Measured properties

## ICl3
Measured results
melting point: 101 °C

## Sc(NO3)3(H2O)4
Measured results
melting point: 150 °C

## Zn2SiO4 (R-3, willemite)
Measured results
melting point: 1500 °C

## ZrC (Fm-3m, cubic, NaCl-type)
Measured results
melting point: 3440 °C

## Na2TiF6 (decomposes and volatilises on melting)
Measured results
melting point: 700 °C

## CdSe0.15Te0.85 (congruent minimum, composition approximate)
Measured results
melting point: 1090 °C

## VSi2 (hP9)
Measured results
melting point: 1680 °C

## YAlO3 (laser crystal, Nd-doped)
Measured results
melting point: 1870 °C

## NH4NO3(NH3)3 (solid)
Measured results
melting point: -40 °C

## Mn3O4 (cubic)
Measured results
melting point: 1560 °C

## TaBe2
Measured results
melting point: 1840 °C

## Cu2HgGeS4 (congruent)
Measured results
melting point: 936 °C

## SiFCl3
Measured results
melting point: -121 °C

## Ni5As2
Measured results
melting point: 998 °C

## NiO
Measured results
melting point: 1950 °C

## Ti2O3 (β, congruent)
Measured results
melting point: 1840 °C

## MgTb (Pm-3m, CsCl type, incongruent)
Measured results
melting point: 855 °C

## KAlSi3O8
Measured results
melting point: 1150 °C

## TaBr5
Measured results
melting point: 267 °C

## NaI
Measured results
melting point: 660 °C

## Ni
Measured results
melting point: 1460 °C

## W (Im-3m, bcc)
Measured results
melting point: 3380 °C

## PbIn6Te10 (congruent)
Measured results
melting point: 630 °C

## UB2
Measured results
melting point: 2370 °C

## KCl
Measured results
melting point: 768 °C

## CdSiO3
Measured results
melting point: 1240 °C

## Lu
Measured results
melting point: 1650 °C

## AlH2I
Measured results
melting point: 35 °C

## Ti5Si4 (incongruent, peritectic)
Measured results
melting point: 1920 °C

## (PNF2)3 (orthorhombic)
Measured results
melting point: 28 °C

## WSi2 (C11 tetragonal)
Measured results
melting point: 2160 °C

## Ca(OH)2
Measured results
melting point: 835 °C